Experimental results

- S (alpha, orthorhombic, 293 K): density (experimental) 2.08 g/cm³
- NbC (Fm-3m, rock-salt): density (experimental) 7.6 g/cm³
- NaPF6 (298 K): density (experimental) 2.369 g/cm³
- CuCl (F-43m, nantokite, specific gravity): density (experimental) 4.136 g/cm³
- AlAs (298 K): density (experimental) 3.79 g/cm³
- Er (P63/mmc, hcp, 298 K): density (experimental) 9.062 g/cm³
- Mg0.9804In0.0196 (hexagonal, 78 K): density (experimental) 1.8866 g/cm³
- CuBr (γ): density (experimental) 5.26 g/cm³
- NaI (Tl-activated): density (experimental) 3.7 g/cm³
- CaBi(CO3)OF (kettnerite): density (experimental) 5.8 g/cm³
- Fe3O4 (specific gravity): density (experimental) 5.185 g/cm³
- Cu50Zr50 (amorphous, metallic glass): density (experimental) 7.3 g/cm³
- CaSn(BO3)2 (R-3, nordenskioldine, dolomite type, calculated from cell): density (experimental) 4.22 g/cm³
- P (white, α): density (experimental) 1.83 g/cm³
- FeAl2(PO4)2(OH)3(H2O)5 (P-1, ferrivauxite, calculated from X-ray cell): density (experimental) 2.39 g/cm³
- CuCr2O4 (tetragonal, 298 K): density (experimental) 5.4 g/cm³